Experimental results

According to lab measurements, (NH4)2SiF6 (P-3m1, bararite, from X-ray cell) has a density of 2.144 g/cm³. According to lab measurements, ZnSnAs2 (I-42d, chalcopyrite, 298 K) has a density of 5.533 g/cm³. In the laboratory, MgAl2O4 (Fd-3m, spinel, X-ray density, from cell of artificial compound) shows a density of 3.55 g/cm³. In the laboratory, Ca0.56Na0.44Al1.56Si2.44O8 (plagioclase feldspar, natural mineral) shows a density of 2.69 g/cm³. In the laboratory, CoSeO4(H2O)5 (triclinic) shows a density of 2.512 g/cm³. According to lab measurements, HgF2(H2O)2 (orthorhombic) has a density of 5.72 g/cm³. According to lab measurements, NaAl(SO4)2(H2O)11 (mendozite, specific gravity of mineral) has a density of 1.73 g/cm³. In the laboratory, Na2Cr2O7(H2O)2 (monoclinic, 298 K) shows a density of 2.348 g/cm³. According to lab measurements, KBr (Fm-3m, NaCl type, 293 K) has a density of 2.75 g/cm³. According to lab measurements, Pb2U5O17(H2O)4 (curite) has a density of 7.4 g/cm³. In the laboratory, Ce2C3 shows a density of 6.969 g/cm³. According to lab measurements, ZrS2 (P-3m1) has a density of 3.81 g/cm³. In the laboratory, HgO (rhombic, yellow form, 293 K) shows a density of 11.14 g/cm³. According to lab measurements, Be (specific gravity of solid metal) has a density of 1.85 g/cm³. In the laboratory, FeS (troilite, specific gravity of mineral) shows a density of 4.7 g/cm³. According to lab measurements, CuGaS2 (gallite, calculated from crystal cell) has a density of 4.4 g/cm³.